Co (from heat capacity at T near half the Debye temperature, calorimetric) was studied experimentally, and its Debye temperature equals 440 K.
As measured, W (from low-temperature T^3 heat capacity, calorimetric) is found to have a Debye temperature of 400 K.
NbC (per gram-atom basis, average or preferred value, elastic) was studied experimentally, and its Debye temperature equals 742 K.
CsBr (Pm-3m, CsCl type, Hill average of single-crystal constants, elastic, 298 K) was studied experimentally, and its Debye temperature equals 136.7 K.
As measured, Ag (from measured elastic constants, elastic) is found to have a Debye temperature of 226.4 K.
Si (calorimetric) was studied experimentally, and its Debye temperature equals 620 K.
Ge (diamond) was studied experimentally, and its Debye temperature equals 360 K.
As measured, K (from specific heat at very low temperatures, calorimetric) is found to have a Debye temperature of 91 K.
FeSi2 (Cmce, β) was studied experimentally, and its Debye temperature equals 640 K.
As measured, K is found to have a Debye temperature of 100 K.
As measured, NaCl is found to have a Debye temperature of 294 K.
GaSb (elastic) was studied experimentally, and its Debye temperature equals 233 K.
Au (fitted from about one third of Debye temperature up to it, resistivity) was studied experimentally, and its Debye temperature equals 200 K.
As measured, Ce (effective value at T near half the Debye temperature, calorimetric) is found to have a Debye temperature of 110 K.
Gd (α, elastic, 0 K) was studied experimentally, and its Debye temperature equals 182 K.
Mo0.274Re0.253Ru0.335Pd0.051Pt0.087 (P63/mmc, hcp, calorimetric) was studied experimentally, and its Debye temperature equals 393 K.
As measured, NaI (Fm-3m, NaCl structure, from elastic constants, elastic) is found to have a Debye temperature of 156.1 K.
As measured, Cs (low-temperature limit, T to 0 K, calorimetric) is found to have a Debye temperature of 40 K.
As measured, Bi6Cu2Se3.2Br0.8O6 (polycrystal, elastic) is found to have a Debye temperature of 214 K.
As measured, KCl (chosen to fit specific heat at 100-300 K, calorimetric, 100 to 300 K) is found to have a Debye temperature of 230 K.
As measured, Na (high-temperature value, T > theta/5, calorimetric) is found to have a Debye temperature of 160 K.
As measured, Ca3Mn2Ge3O12 (garnet, calorimetric) is found to have a Debye temperature of 480 K.
As measured, Zn (polycrystal) is found to have a Debye temperature of 322.3 K.
Zn (from specific heat at half the Dulong-Petit value, calorimetric) was studied experimentally, and its Debye temperature equals 234 K.